Reported measurements

As measured, ZnS (film, cubic) is found to have a zone-centre LO phonon of 351 cm⁻¹. LiCl (Fm-3m, rock salt) was studied experimentally, and its zone-centre LO phonon equals 419 cm⁻¹. As measured, Si (wafer substrate) is found to have a zone-centre LO phonon of 520 cm⁻¹. As measured, MgO is found to have a zone-centre LO phonon of 743 cm⁻¹. As measured, InAs (4.2 K) is found to have a zone-centre LO phonon of 243.3 cm⁻¹. As measured, ZnS (film, A1/E1 (LO), not resolved) is found to have a zone-centre LO phonon of 352 cm⁻¹. As measured, InP (F-43m, zincblende, InP layers of InAs/InP quantum wire sample, 298 K) is found to have a zone-centre LO phonon of 342 cm⁻¹. As measured, KCl is found to have a zone-centre LO phonon of 213 cm⁻¹.